{"formula": "NaAlSi3O8 (low-temperature triclinic albite, natural sample)", "source": "experimental", "unit cell": "c = 7.154 Å"}
{"formula": "H0.16WO3 (tetragonal)", "source": "experimental", "unit cell": "a = 5.228 Å, c = 3.881 Å"}
{"formula": "UBC (UBC type (oC12))", "source": "experimental", "unit cell": "a = 3.598 Å, b = 11.97 Å, c = 3.346 Å"}
{"formula": "NH4Cl (rock-salt type (radical centres), high-temperature phase, above 184 C)", "source": "experimental", "unit cell": "a = 6.53 Å"}